Measured properties

According to lab measurements, SiO2 (quartz) has an elastic constant C11 of 86 GPa. According to lab measurements, Gd3Ga5O12 (garnet, 298 K) has an elastic constant C11 of 285 GPa. According to lab measurements, SrTiO3 (Pm-3m, cubic perovskite, 298 K) has an elastic constant C11 of 319 GPa. According to lab measurements, Rb (298 K) has an elastic constant C11 of 3 GPa. According to lab measurements, Mo (adiabatic, 298 K) has an elastic constant C11 of 441 GPa. According to lab measurements, CaCO3 (R-3c, calcite, 298 K) has an elastic constant C11 of 137 GPa. According to lab measurements, LiF (Fm-3m, NaCl type, adiabatic, 298 K) has an elastic constant C11 of 114 GPa. According to lab measurements, Au (cubic, adiabatic, 298 K) has an elastic constant C11 of 186 GPa. In the laboratory, BaTiO3 shows an elastic constant C11 of 222 GPa. In the laboratory, PbZrO3 (Pm-3m, cubic perovskite, paraelectric phase, 151 K above Tc, slightly clamped) shows an elastic constant C11 of 212 GPa. In the laboratory, InSb (400 K) shows an elastic constant C11 of 63 GPa. According to lab measurements, ZnS (300 K) has an elastic constant C11 of 107 GPa. In the laboratory, Zr shows an elastic constant C11 of 155 GPa. According to lab measurements, ZnSe (F-43m, zinc blende) has an elastic constant C11 of 87 GPa. In the laboratory, La2CuO4 (298 K) shows an elastic constant C11 of 172 GPa. In the laboratory, Cu (293 K) shows an elastic constant C11 of 168 GPa.